Measured properties

composition, source, static permittivity
"CuInSe2 (I-42d, chalcopyrite, along c)", experimental, 15.2
"NaAlSi2O6(H2O) (analcime, radio frequencies, natural mineral)", experimental, 5.88
"Ga2S3 (γ, 298 K)", experimental, 7.5
"BaTiO3 (film, ALD film over 200 nm thick, annealed at 500 C)", experimental, 165
CdSe (in the basal plane), experimental, 9.2
"Bi4Ti3O12 (ceramic, W-doped, 298 K)", experimental, 165.7
"KMg3AlSi3O10F2 (fluorophlogopite, synthetic mica)", experimental, 6.3
"Ba2InSbO6 (tetragonal, at 1 MHz)", experimental, 15.2